OsNb₃
Band gap: 0 eV

OsMo
Band gap: 0 eV

W₃Os
Band gap: 0 eV

Os₂Zr
Band gap: 0 eV

Os₃Th₇
Band gap: 0 eV

osmium(IV) sulfide (OsS₂)
Band gap: 2.0 eV